{"formula": "MoBe12 (theoretical density)", "source": "experimental", "density [g/cm³]": 3}
{"formula": "LiAlO2 (R-3m, α)", "source": "experimental", "density [g/cm³]": 3.4}
{"formula": "NaAlSi2O6 (clinopyroxene, 300 K)", "source": "experimental", "density [g/cm³]": 3.3}
{"formula": "SeO2 (downeyite)", "source": "experimental", "density [g/cm³]": 4.2}
{"formula": "DyCl3 (monoclinic, 273 K)", "source": "experimental", "density [g/cm³]": 3.7}
{"formula": "SrCO3 (Pnma, strontianite)", "source": "experimental", "density [g/cm³]": 3.8}
{"formula": "Pb4FeSb6S14 (jamesonite)", "source": "experimental", "density [g/cm³]": 5.6}
{"formula": "BaCl2 (specific gravity)", "source": "experimental", "density [g/cm³]": 3.8}
{"formula": "Na2Ca2Si3O9 (R-3m, combeite)", "source": "experimental", "density [g/cm³]": 2.8}
{"formula": "Nd2PbSe4 (α, cubic, calculated from X-ray cell)", "source": "experimental", "density [g/cm³]": 7.7}
{"formula": "Al2O3 (sapphire, synthetic, 293 K)", "source": "experimental", "density [g/cm³]": 4}
{"formula": "NiP2", "source": "experimental", "density [g/cm³]": 4.6}
{"formula": "CaCN2 (rhombohedral, 293 K)", "source": "experimental", "density [g/cm³]": 2.3}
{"formula": "C (diamond, specific gravity)", "source": "experimental", "density [g/cm³]": 3.5}
{"formula": "Na2Ca2(CO3)3 (Amm2, shortite)", "source": "experimental", "density [g/cm³]": 2.6}
{"formula": "Cu2ZnGeS4 (orthorhombic)", "source": "experimental", "density [g/cm³]": 4.4}